Experimental results

[measured] CoCO3 (canted, weak ferromagnet): magnetic order = antiferromagnetic
[measured] Mn1.5CrTi0.5O4 (Fd-3m, spinel): magnetic order = ferrimagnetic
[measured] CeRh2Ge2: magnetic order = antiferromagnetic
[measured] Rb2Co0.65Ni0.35F4 (I4/mmm, K2NiF4 type): magnetic order = antiferromagnetic
[measured] GdAuSn (P63/mmc, CaIn2 type): magnetic order = antiferromagnetic
[measured] Fe2O3 (α (hematite), canted): magnetic order = antiferromagnetic
[measured] Pr2Fe17: magnetic order = ferromagnetic
[measured] USb2 (P4/nmm, ZrSiS type): magnetic order = antiferromagnetic
[measured] Ho (lowest-temperature phase): magnetic order = ferromagnetic
[measured] MnS2 (type III fcc order): magnetic order = antiferromagnetic
[measured] Mn1.08Bi (quenched high-temperature phase (QHTP), quenched, metastable): magnetic order = ferromagnetic
[measured] PrCrO3 (perovskite): magnetic order = antiferromagnetic
[measured] Ca2GaMnO5 (Pnma, brownmillerite, C-type): magnetic order = antiferromagnetic
[measured] MnSb (P63/mmc, NiAs type): magnetic order = ferromagnetic
[measured] La0.8Ca0.2MnO3 (perovskite): magnetic order = ferromagnetic
[measured] Dy (moments along a axis): magnetic order = ferromagnetic
[measured] Fe3Ge (P63/mmc, powder, DO19): magnetic order = ferromagnetic
[measured] K2NiF4 (tetragonal): magnetic order = antiferromagnetic
[measured] UIr2Ge2 (LT, primitive orthorhombic): magnetic order = antiferromagnetic
[measured] GdCl3 (LaCl3 type): magnetic order = ferromagnetic
[measured] AuMn (tetragonal, c/a < 1): magnetic order = antiferromagnetic
[measured] NpPt3: magnetic order = antiferromagnetic
[measured] Fe1.67Ge (P63/mmc, Ni2In type): magnetic order = ferromagnetic
[measured] NpCoGa5: magnetic order = antiferromagnetic
[measured] CrMn2O4 (spinel): magnetic order = ferrimagnetic
[measured] Y(Co0.87Al0.13)2 (Laves phase): magnetic order = ferromagnetic
[measured] Fe0.5Rh0.5 (fcc, metastable, quenched): magnetic order = antiferromagnetic
[measured] La2CuO4 (slightly oxygen deficient, under 1% vacancies): magnetic order = antiferromagnetic
[measured] DyMo6S8 (R-3, Chevrel phase, rhombohedral): magnetic order = antiferromagnetic
[measured] Fe (Im-3m, bcc (ferrite, α), ferrite, up to 0.02% C in solution): magnetic order = ferromagnetic
[measured] La0.33Ca0.67MnO3 (CE-type): magnetic order = antiferromagnetic
[measured] Ba2Cu3O4Cl2 (I4/mmm, ceramic): magnetic order = antiferromagnetic